compound & method & density [g/cm³] \\
\hline
Fe2O3 (298 K) & experiment & 5.3 \\
SnF4 (tetragonal, 298 K) & experiment & 4.8 \\